Values from experiment

Experiments find that Ca2B5O9(OH)(H2O) (P-1, at 589 nm, tyretskite, least principal value) has a refractive index of 1.6.
Experiments find that GaP (near the band-gap wavelength) has a refractive index of 3.5.